Measured properties

Measurements on Y1.15Gd0.99Yb0.86Ga0.84Fe4.16O12 (film, garnet) yield a Curie temperature of 438 K. Measurements on Mn2Sn yield a Curie temperature of 263 K.